Laboratory data

| formula | effective paramagnetic moment [μB], experimental |
|---|---|
| Pu(SO4)2(H2O)2 (from Curie-Weiss behaviour, for Pu) | 2.9 |
| Er2(SO4)3(H2O)8 (for Er, 298 K) | 9.6 |
| Ce (P63/mmc, β, double close-packed hexagonal, Curie-Weiss fit 50 to 320 K, for Ce) | 2.61 |
| PrOs4Sb12 (Im-3, filled skutterudite, for Pr) | 2.97 |
| LaMn0.2Ni0.8O3 (average per Mn or Ni atom) | 2.91 |
| NdNiAl (Fe2P type, for Nd) | 3.84 |
| SmS (apparent moment at ordinary temperatures, semiconducting, for Sm) | 3.6 |
| CsPdF3 (for Pd, 286.5 K) | 1.6 |
| GdFeSi (P4/nmm, PbFCl type, for Gd) | 8.09 |
| K2OsI6 (for Os, 300 K) | 1.38 |
| Sm2S3 (γ, for Sm, 298 K) | 1.6 |
| Mn2(SO4)3 (for Mn) | 5.19 |
| EuCl2 (Pnma, PbCl2 type, for Eu) | 7.9 |
| K3NiF6 (temperature-dependent moment, for Ni, 90 K) | 2.12 |
| MnGeO3 (R-3, ilmenite, for Mn) | 5.86 |
| CrSO4(H2O)5 (for Cr, 295 K) | 4.92 |
| CePtSn (TiNiSi type, for Ce) | 2.33 |
| TbO2 (n_eff from susceptibility at 300 K, for Tb, 300 K) | 7.9 |
| DyAs (for Dy) | 10.4 |
| Ni(NH4)2(SO4)2(H2O)6 (from Curie constant, for Ni) | 3.15 |
| Co0.997Ni0.003Sb3 (polycrystal, per Ni, undoped CoSb3 susceptibility subtracted, for Ni) | 2.062 |
| Tm4Au (amorphous, splat-cooled foil, high-temperature Curie-Weiss fit, for Tm) | 7.2 |
| CuS (covellite, Curie-Weiss fit, synthetic sample, averaged over all Cu, for Cu, 10 to 195 K) | 0.27 |
| Tb2(SO4)3(H2O)8 (from room-temperature susceptibility, Curie law without Weiss constant, for Tb, 298 K) | 9 |
| La2Ni0.5Li0.5O4 (for Ni) | 1.91 |
| YbFe4P12 (Im-3, polycrystal, filled skutterudite, Curie-Weiss fit above 70 K, for Yb) | 3.58 |
| Pr2Fe14B (for Fe) | 4.02 |
| NiF2 (for Ni, 100 to 300 K) | 3.27 |
| Dy0.33Ho0.33Er0.33Ni (Pnma, polycrystal, FeB type, per formula unit, averaged over Dy, Ho and Er; fit 150-300 K) | 12 |
| CrVO4 (Cmcm, for Cr) | 4 |
| VCl2(H2O)4 (for V, 82 K) | 3.83 |
| HoMn6Sn6 (for Mn) | 3.64 |